Nd (atomisation enthalpy at 298 K, 298 K) | experimental | cohesive energy 328 kJ/mol
Cu (fcc, standard enthalpy of atomization at 298 K, 298 K) | experimental | cohesive energy 337.6 kJ/mol
Na (bcc, atomization enthalpy at 298 K, 298 K) | experimental | cohesive energy 107.3 kJ/mol
Na (Im-3m, bcc, sublimation enthalpy near room temperature) | experimental | cohesive energy 108.9 kJ/mol
Ce (enthalpy of atomization at room temperature, 298 K) | experimental | cohesive energy 419 kJ/mol
Cu (heat of sublimation) | experimental | cohesive energy 331 kJ/mol
W (sublimation enthalpy) | experimental | cohesive energy 850 kJ/mol
U (sublimation enthalpy to atoms at 298 K, 298 K) | experimental | cohesive energy 527 kJ/mol